Band gap
- In₂Mo₆Te₆: 0 eV
- ruthenium ditelluride (RuTe₂): 0.25 eV
- gallium telluride: 1.66 eV
- KAgTeS₃: 2.4 eV